According to lab measurements, C2N2(CH2) (Cmc21, orthorhombic, second-order Birch-Murnaghan fit to 30 GPa) has a bulk modulus of 258 GPa. In the laboratory, Au (from single-crystal elastic constants, 298 K) shows a bulk modulus of 175.4 GPa. In the laboratory, Fe (Im-3m, bcc, isothermal) shows a bulk modulus of 163 GPa. According to lab measurements, NaBr (Fm-3m, NaCl structure, Murnaghan fit to 45 kbar) has a bulk modulus of 20.31 GPa. In the laboratory, CsI (Pm-3m, B2 (CsCl-type)) shows a bulk modulus of 11.9 GPa. According to lab measurements, CaF2 (cubic, from single-crystal elastic constants, 220 K) has a bulk modulus of 92.3 GPa. According to lab measurements, Al2SiO5 (P-1, kyanite, with K' = 4) has a bulk modulus of 193 GPa. In the laboratory, Fe3Al2(SiO4)3 (almandine, from measured single-crystal elastic constants) shows a bulk modulus of 180.1 GPa.